Measured properties

Bi was studied experimentally, and its work function equals 4.6 eV.